compound, source, reflectance [%]
"SiO2 (amorphous, at 10000 nm, vitreous silica)", measured, 19
Co (at 413 nm), measured, 59